{"formula": "Fe3O4 (magnetite, octahedral Fe2.5+ site, natural slightly non-stoichiometric meteoritic magnetite, for Fe, 300 K)", "source": "measured", "hyperfine field [T]": 46}
{"formula": "GdFe2 (for Gd)", "source": "measured", "hyperfine field [T]": 43}
{"formula": "Sm2Fe17H2 (R-3m, polycrystal, Th2Zn17 type, average over sites, for Fe, 293 K)", "source": "measured", "hyperfine field [T]": 26}
{"formula": "FeCl3 (for Fe)", "source": "measured", "hyperfine field [T]": 50}
{"formula": "Pt0.03Fe0.97 (at 195Pt nucleus, field negative, for Pt, 4.2 K)", "source": "measured", "hyperfine field [T]": 112}
{"formula": "Fe3S4 (greigite, octahedral Fe(II)Fe(III) site, for Fe, 300 K)", "source": "measured", "hyperfine field [T]": 31}
{"formula": "La0.5Ca0.5FeO2.75 (tetrahedral site, for Fe, 295 K)", "source": "measured", "hyperfine field [T]": 40}
{"formula": "Fe2O3 (maghemite (γ), A (tetrahedral) site, for Fe, 450 K)", "source": "measured", "hyperfine field [T]": 48}
{"formula": "SrFe10O19 (P63/mmc, powder, magnetoplumbite, 12k site, nominal Fe-deficient composition, for Fe, 298 K)", "source": "measured", "hyperfine field [T]": 41}
{"formula": "Pr2Fe17 (R-3m, Th2Zn17 type, 18f site, first of two inequivalent sextets, for Fe, 225 K)", "source": "measured", "hyperfine field [T]": 22}
{"formula": "Gd(Fe0.83Al0.17)12 (I4/mmm, ThMn12 type, average over sites, as melt-spun, for Fe, 298 K)", "source": "measured", "hyperfine field [T]": 21}
{"formula": "Fe3(PO4)O3 (Fe(III)a site, 33.3% area, for Fe, 60 K)", "source": "measured", "hyperfine field [T]": 43}